According to lab measurements, Ag (for Ag, 733 to 1173 K) has an activation energy of diffusion of 1.9817 eV. In the laboratory, Al (chemical diffusion from 5.51 at.% Mg alloy, for Mg, 686 to 850 K) shows an activation energy of diffusion of 1.2402 eV. In the laboratory, Be (P63/mmc, hcp, for Be, in the basal plane, 826 to 1297 K) shows an activation energy of diffusion of 1.66 eV. According to lab measurements, PbSe (undoped, congruently subliming composition, for Se, 623 to 1123 K) has an activation energy of diffusion of 0.63 eV. According to lab measurements, Si (polycrystal, solid-state crystallized film, effective diffusion at high deuterium concentration, for D) has an activation energy of diffusion of 0.63 eV. In the laboratory, V (Im-3m, bcc, for N) shows an activation energy of diffusion of 1.565 eV. In the laboratory, SiO2 (amorphous, film, thermally grown oxide on silicon, for P) shows an activation energy of diffusion of 1.3877 eV. According to lab measurements, Ni (interstitial He migration, for He) has an activation energy of diffusion of 0.14 eV.